compound	melting point (lab-measured) [°C]
B (approximate value)	2100
SiO2 (cristobalite (high, isometric))	1710
Hg3Te2Br2	580
SnAs (Fm-3m, NaCl type)	600
In2Bi	89
Au0.561Ag0.439 (solidus)	1020
HgCl (above the 1 atm sublimation temperature)	543
TlClO4 (cubic)	501
CeSbSe3 (incongruent)	590
Ni3Al (γ', incongruent, peritectic temperature)	1400
AsF3	-6.5
Cu2CdGeS4 (incongruent (peritectic))	1020
Ta (bcc)	3030
CaCl2	772
Rb2MnCl4 (reported as congruent)	466
TaB2 (hexagonal)	3000
CeS2 (cubic)	1650
K4CaSi6O15	959
(SrCl2)2KCl	638
MnB	1890
Ag7GeS5Br	896
ScF3 (VF3 type)	1550
Co0.493Al0.507 (Pm-3m, B2)	1620
Y (β bcc)	1520